According to lab measurements, NH4Cl (CsCl structure) has a unit cell of a = 3.874 Å.
According to lab measurements, NaTe3 (P-3c1) has a unit cell of a = 9.033 Å, c = 21.93 Å.
In the laboratory, K4Al2Nb35O70 (P-3) shows a unit cell of a = 7.822 Å, c = 26.32 Å.
In the laboratory, SrSi2 (P4132, SrSi2 type, cubic) shows a unit cell of a = 6.535 Å.
According to lab measurements, LuRe2 (P63/mmc, MgZn2 type (C14)) has a unit cell of a = 5.335 Å, c = 8.717 Å.
In the laboratory, Sm11Hg45 (F-43m, Sm11Cd45 type) shows a unit cell of a = 21.651 Å.
According to lab measurements, PbTe (powder, smoothed fit to measured a(T), 150 K) has a unit cell of a = 6.443 Å.
In the laboratory, Mg2(OH)2(CO3)(H2O)3 (artinite) shows a unit cell of a = 16.66 Å, b = 3.14 Å, c = 6.2 Å.
In the laboratory, Be3Al2Si6O18 shows a unit cell of a = 9.22 Å, c = 9.22 Å.
In the laboratory, MnTa3N4 (hP8, probably TiAs type) shows a unit cell of a = 3.023 Å, c = 10.49 Å.
According to lab measurements, ZnIn2S4 (polytype IIa) has a unit cell of c = 24.68 Å.
In the laboratory, In2Mo6Se6 (P63/m, Tl2Mo6Se6 type) shows a unit cell of a = 8.835 Å, c = 4.492 Å.